By experiment, one obtains for C (graphene, 2D nanosheet, in the basal plane) a Young's modulus of 1000 GPa.
Measurements on Si (773 K) yield a Young's modulus of 157 GPa.
By experiment, one obtains for Al2O3 (corundum) a Young's modulus of 350 GPa.
Measurements on Sn (293 K) yield a Young's modulus of 45 GPa.
Measurements on SiC (ceramic, hot-pressed, 3.15-3.17 g/cm3) yield a Young's modulus of 400 GPa.
Measurements on Ni (fcc) yield a Young's modulus of 225 GPa.
By experiment, one obtains for NiTi (austenite, superelastic alloy, near-equiatomic) a Young's modulus of 75 GPa.
By experiment, one obtains for C (Fd-3m, film, diamond, ultrananocrystalline film, low density, softened by grain boundaries) a Young's modulus of 463 GPa.
By experiment, one obtains for MgAl2O4 (Fd-3m, ceramic, spinel, grain size 1.5 um, 298 K) a Young's modulus of 258 GPa.
By experiment, one obtains for SiC (fibre, density 3.00 g/cm3) a Young's modulus of 483 GPa.
By experiment, one obtains for Cu (99.9% pure) a Young's modulus of 110.32 GPa.
Measurements on C (amorphous, film, amorphous carbon (a-C), cathodic arc, 400 nm thick on Si) yield a Young's modulus of 300 GPa.
By experiment, one obtains for SiO2 (quartz) a Young's modulus of 87 GPa.
By experiment, one obtains for Al2O3 (ceramic, approximate) a Young's modulus of 402 GPa.
By experiment, one obtains for Al2O3 (ceramic, 99.9% alumina) a Young's modulus of 386 GPa.
By experiment, one obtains for SiO2 (amorphous, film, CMOS intermetal oxide, compressive stress 37 MPa) a Young's modulus of 65 GPa.
By experiment, one obtains for SiC (ceramic, 6H, 15R and 3C mixture, commercial pressure-densified SiC-N, mixed polytypes) a Young's modulus of 452 GPa.
By experiment, one obtains for Sm0.20Y0.80S (Fm-3m, NaCl type, along [111]) a Young's modulus of 77.59 GPa.
Measurements on Ru yield a Young's modulus of 440 GPa.
Measurements on NaF yield a Young's modulus of 79.01 GPa.
Measurements on Si3N4 (α, whisker, along its axis) yield a Young's modulus of 382.2 GPa.
Measurements on Nb (polycrystal, annealed, 296 K) yield a Young's modulus of 105 GPa.
Measurements on Ba8Cu5Si6Ge35 (clathrate, 298 K) yield a Young's modulus of 103 GPa.
By experiment, one obtains for SiO2 (amorphous, fused silica, fused silica sample I) a Young's modulus of 74.8 GPa.